Ni by measurement -> work function 5 eV
C ((100) face, diamond, clean hydrogen-free (2x1) surface) by measurement -> work function 5.3 eV
W ((110) face) by measurement -> work function 5.3 eV
Pr2O3 (apparent (Richardson) work function) by measurement -> work function 2.8 eV
Cs (Im-3m, bcc, 298 K) by measurement -> work function 1.9 eV
Zr by measurement -> work function 3.7 eV
ReSi2 by measurement -> work function 4 eV
Ti (film, metal gate) by measurement -> work function 4.1 eV
LaB6 (extrapolated to 0 K from linear high-temperature fit) by measurement -> work function 2.7 eV
Nd by measurement -> work function 3.3 eV
Re (polycrystal, clean ribbon in high vacuum, surface predominantly (0001)) by measurement -> work function 5.4 eV
CrB2 (Richardson work function, 1700 to 1900 K) by measurement -> work function 3.4 eV
Rb by measurement -> work function 2.2 eV
Ir (fcc, region (531) to (731)) by measurement -> work function 4.9 eV
W (polycrystal, pure tungsten thermionic emitter) by measurement -> work function 4.5 eV
Sn by measurement -> work function 4.4 eV
Al ((111) face) by measurement -> work function 4.2 eV
Pb (film, evaporated in ultra-high vacuum) by measurement -> work function 4.2 eV
ZrO2 by measurement -> work function 3.4 eV
U (mean of literature values, surface cleanliness less certain) by measurement -> work function 3.5 eV
Ti (clean surface in vacuum) by measurement -> work function 4.3 eV
Cu ((111) face) by measurement -> work function 4.9 eV
Sm2O3 (apparent, from Richardson plot) by measurement -> work function 3 eV
Ca24Al28O64 (electride, approximate value) by measurement -> work function 2.4 eV
VC0.82 (approximate) by measurement -> work function 4 eV
Pd by measurement -> work function 5.5 eV
Ni80Fe20 by measurement -> work function 5 eV
Cu ((111) face, fcc) by measurement -> work function 4.9 eV
Zn by measurement -> work function 4.3 eV
Cd (film, deposited at 77 K, annealed) by measurement -> work function 4.1 eV
Al (typical value) by measurement -> work function 4.1 eV
SrB6 (apparent (Richardson) work function) by measurement -> work function 2.7 eV